[lab-measured] CdSe (along c): static permittivity = 10.3